Experiment gives CuFeSe2 (at 546 nm, eskebornite, R'e, apparent extraordinary ray, may be oblique to c, along c) a reflectance of 24.4 %.

Experiments find that Pb4(CO3)Cl6(H2O) (at 650 nm, barstowite, polished section, higher of two anisotropic values) has a reflectance of 12.8 %.

Experiments find that NiAs (niccolite, white light (3050 K source), relative to pyrite 54.5%, mean over orientations, 298 K) has a reflectance of 55.1 %.

Experiment gives Pb3Sn4FeSb2S14 (at 400 nm, cylindrite, R1, lower of two polarisations) a reflectance of 33.8 %.

Experiments find that Cu (at 2000 nm, polished surface) has a reflectance of 95.5 %.

Experiments find that CuS (P63/mmc, covellite, visible, along c) has a reflectance of 24 %.

Experiments find that Ag (film, at 1000 nm, chemically deposited, fresh thick layer) has a reflectance of 95 %.

Experiments find that CuAs2 (P21/c, at 640 nm, paxite, R1, polished section) has a reflectance of 43.7 %.

Experiments find that Sn (film, at 117 nm, evaporated on glass, near-normal incidence, 298 K) has a reflectance of 30.2 %.

Experiments find that Ag (at 413 nm, 300 K) has a reflectance of 86 %.

Experiments find that CuFe2S3 (at 600 nm, cubanite, unpolarised, mean of measurements on natural mineral) has a reflectance of 40 %.

Experiments find that Pb9As4S15 (at 625 nm, gratonite, mean over grains, unpolarised, in air) has a reflectance of 36 %.

Experiments find that In(OH)3 (dzhalindite, rounded value) has a reflectance of 8 %.

Experiment gives TiO2 (visible light) a reflectance of 20 %.

Experiments find that Rh (film, at 10000 nm, vacuum-sublimed surface) has a reflectance of 96 %.

Experiment gives TlI (at 63000 nm, residual-ray band) a reflectance of 12.1 %.